Measured properties

## PrCo2B2 (I4/mmm, polycrystal, body-centred tetragonal, at 0.1 T)
Measured results
Curie temperature: 18 K

## La0.6Eu0.05Ca0.3Sr0.05MnO3 (Pnma, ceramic, orthorhombic perovskite)
Measured results
Curie temperature: 205 K

## Cd0.987In0.013Cr2Se4 (in 0.9 kOe field, extrapolated from steepest part of magnetization curve)
Measured results
Curie temperature: 140 K

## YNi3
Measured results
Curie temperature: 30 K

## HoRh4B4
Measured results
Curie temperature: 6.6 K

## Sc2FeRh5B2 (P4/mbm, ordered Ti3Co5B2 type)
Measured results
Curie temperature: 450 K

## Mn3O4 (bulk, ferrimagnetic transition)
Measured results
Curie temperature: 42 K

## Tb (P63/mmc, hcp, transition from ferromagnetic to antiferromagnetic spiral)
Measured results
Curie temperature: 216 K